Table 1. Gap of some solids
Material	$E_g$ (eV)
LaGaO₃	4.4
Ca₅Mg₄(VO₄)₆	2.59
NaBiO₃	2.6
Al₂₃O₂₇N₅	6.2
KBa₂Ta₃O₁₀	3.5
BeAl₂O₄	9.0